Values from experiment

- Sc (0 K): cohesive energy (experimental) 3.9 eV per atom
- Tl2Te: cohesive energy (experimental) 2.22 eV per atom
- Nb (bcc): cohesive energy (experimental) 7.44 eV per atom
- Li: cohesive energy (experimental) 1.582 eV per atom
- LaN: cohesive energy (experimental) 6.26 eV per atom
- K (heat of sublimation at 25 C, 298 K): cohesive energy (experimental) 0.93 eV per atom
- Zn (0 K): cohesive energy (experimental) 1.35 eV per atom
- Mg (sublimation heat at the melting point, 923 K): cohesive energy (experimental) 1.4727 eV per atom
- Ti (α (hcp)): cohesive energy (experimental) 4.85 eV per atom
- Xe (Fm-3m, fcc, extrapolated to 0 K and zero pressure, 0 K): cohesive energy (experimental) 0.17 eV per atom
- Ti (heat of sublimation to atoms): cohesive energy (experimental) 4.9 eV per atom
- Nd (0 K): cohesive energy (experimental) 3.35 eV per atom
- C (Fd-3m, diamond): cohesive energy (experimental) 7.43 eV per atom
- Cl (solid, 0 K): cohesive energy (experimental) 1.51 eV per atom
- OsO2: cohesive energy (experimental) 5.47 eV per atom